Reported measurements

Researchers measured BaMn2FeOSi2O7(OH) (C2/m, at 589 nm, ericssonite, least principal value) and found that its refractive index is 1.8.
When (NH4NO3)2(NH4)2SO4 (greatest principal value) is measured, the refractive index is 1.5.
When ZnO (at 1000 nm, hexagonal, in the basal plane) is measured, the refractive index is 1.9.
Researchers measured KH2AsO4 (wavelength within 546-633 nm, along c) and found that its refractive index is 1.5.
When GaN (F-43m, sphalerite, average between LO phonon and gap (n infinity), 298 K) is measured, the refractive index is 2.3.
Researchers measured Si3N4 (amorphous, film, at 633 nm) and found that its refractive index is 2.
When InSb (extrapolated to infinite wavelength) is measured, the refractive index is 4.
When MgF2 (at 589 nm, tetragonal, greatest principal value) is measured, the refractive index is 1.4.
When Au (at 10000 nm, 300 K) is measured, the refractive index is 6.7.
Researchers measured CdSe (at 299792 nm, along c) and found that its refractive index is 3.2.
Researchers measured RbBr (at 589 nm, fcc) and found that its refractive index is 1.6.
Researchers measured SrS2O6(H2O)4 (at 486 nm, hexagonal, relative to air, in the basal plane) and found that its refractive index is 1.5.
When Ni (at 633 nm) is measured, the refractive index is 1.8.
Researchers measured Ca2Mn7Si10O28(OH)2(H2O)5 (at 589 nm, inesite, greatest principal value) and found that its refractive index is 1.7.
Researchers measured Al2O3 (sapphire) and found that its refractive index is 1.8.
Researchers measured Al2O3 (at 265.2 nm, sapphire, in the basal plane, 297 K) and found that its refractive index is 1.8.